Laboratory data

Researchers measured Ni0.7Cu0.3Fe1.9Mn0.02O4 (ceramic, quenched from 1150 C, bulk density 5.34 g/cm3, not porosity corrected, 298 K) and found that its saturation magnetisation is 0.29 T.

When Y3Ga0.4Fe4.6O12 (Ia-3d, garnet, 293 K) is measured, the saturation magnetisation is 0.12 T.

Researchers measured Fe (99.9% purity, 300 K) and found that its saturation magnetisation is 2.2 T.

When CoPt (Fm-3m, fcc, quenched, disordered, 298 K) is measured, the saturation magnetisation is 0.72 T.

Researchers measured Y2.4Eu0.6Ga1.2Fe3.8O12 and found that its saturation magnetisation is 0.02 T.

When Fe0.502Co0.476V0.022 (49Fe-49Co-2V wt%, saturation induction, 298 K) is measured, the saturation magnetisation is 2.4 T.

When Ni0.78Fe0.22 (Fm-3m, powder, fcc, 293 K) is measured, the saturation magnetisation is 1.1 T.

When LuFeO3 (orthoferrite, weak net moment of canted antiferromagnet) is measured, the saturation magnetisation is 0.012 T.

Researchers measured CrO2 (film, epitaxial (100) film on TiO2(100), 300 K) and found that its saturation magnetisation is 0.56 T.

When Co (hcp) is measured, the saturation magnetisation is 1.8 T.